Measurements on Fe (mean over 0-100 C, 273 to 373 K) yield a heat capacity of 6.13 cal/(mol K).

By experiment, one obtains for Ca (α, 298.16 K) a heat capacity of 6.28 cal/(mol K).

By experiment, one obtains for Ca10(PO4)6(OH)2 (hydroxyapatite, wet-chemical sample calcined at 950 C, 298.16 K) a heat capacity of 184.07 cal/(mol K).

By experiment, one obtains for MgO (periclase, macrocrystalline, 298 K) a heat capacity of 8.88 cal/(mol K).

By experiment, one obtains for FeSi2.33 (293 K) a heat capacity of 17.6 cal/(mol K).

By experiment, one obtains for K2Zn(CN)4 (mean over the temperature range, 287 to 319 K) a heat capacity of 57.5 cal/(mol K).

By experiment, one obtains for Ge (amorphous, 300 K) a heat capacity of 5.89 cal/(mol K).

Measurements on NiSO4(H2O)6 (green form, 298 K) yield a heat capacity of 78.36 cal/(mol K).

Measurements on C (Fd-3m, diamond, 283.9 K) yield a heat capacity of 1.35 cal/(mol K).

Measurements on Bi2Te3 (298 K) yield a heat capacity of 28.8 cal/(mol K).

By experiment, one obtains for KNO3 (298 K) a heat capacity of 23 cal/(mol K).

Measurements on B4C (298 K) yield a heat capacity of 12.55 cal/(mol K).

Measurements on MoS2 (298 K) yield a heat capacity of 15.2 cal/(mol K).

Measurements on PbSO4 (293 to 372 K) yield a heat capacity of 26.4 cal/(mol K).

By experiment, one obtains for Si3N4 (293 K) a heat capacity of 23.74 cal/(mol K).

Measurements on TlNO3 (α, constant value from heat content, 298-334 K, 298 to 334 K) yield a heat capacity of 24.4 cal/(mol K).